{"formula": "Fe (enthalpy of atomisation at 298 K, 298 K)", "source": "measured", "cohesive energy [kJ/mol]": 416}
{"formula": "Ca (standard atomisation enthalpy)", "source": "measured", "cohesive energy [kJ/mol]": 178}